Reported measurements

| compound | Schottky barrier for electrons [eV], experimental |
|---|---|
| MoS2 (with Pt) | 0.23 |
| Si (n-type, with Na, 300 K) | 0.43 |
| GaAs (n-type, with Pt) | 0.85 |
| GaAs ((110) face, n-type, cleaved in situ, with Pd) | 0.85 |
| MoS2 (exfoliated flake, with Ni) | 0.12 |
| SiC (P63mc, 6H, n-type, with Au) | 1.4 |
| GaN (n-type, contact annealed at 500 C, with Re) | 1.1 |
| SiC (P63mc, 4H, n-type, approximate, silicide formed by annealing Ni, with Ni2Si) | 1.6 |